{"formula": "Be3Al2Si6O18 (at 589 nm, beryl, greatest principal value)", "source": "measured", "refractive index": 1.583}